compound	activation energy of diffusion (measured) [kJ/mol]
Mo0.2Pd0.8 (chemical interdiffusion, for Mo, 1273 to 1873 K)	218.6
Ag0.974Tl0.026 (polycrystal, for Ag, 913 to 1073 K)	175.4
Ag (for Sb, 743 to 1215 K)	160.4
Se (amorphous, self-diffusion, from Arrhenius fit to four measured points, for Se, 308 to 329 K)	248